Experimental results

Researchers measured FeS2 (Pa-3, pyrite, natural) and found that its density is 5.012 g/cm³.